Ni3Al (Pm-3m, L1_2, smoothed values, 300 K) by measurement -> linear thermal expansion coefficient 12.5 10⁻⁶/K
Ca0.7Sr0.3F2 (Fm-3m, powder, fluorite, 303 K) by measurement -> linear thermal expansion coefficient 15.76 10⁻⁶/K
Sb (along c, 100 K) by measurement -> linear thermal expansion coefficient 15.8 10⁻⁶/K
VO2 (M1, along c, 298 to 334 K) by measurement -> linear thermal expansion coefficient 2.57 10⁻⁶/K
GaSb (F-43m, zincblende, 300 K) by measurement -> linear thermal expansion coefficient 6.9 10⁻⁶/K
Ti (P63/mmc, α, in the basal plane, 293 to 973 K) by measurement -> linear thermal expansion coefficient 11 10⁻⁶/K
Tm (along c, 1050 K) by measurement -> linear thermal expansion coefficient 22 10⁻⁶/K
SiO2 (amorphous, silica glass, mean over range, 273 to 1273 K) by measurement -> linear thermal expansion coefficient 0.5 10⁻⁶/K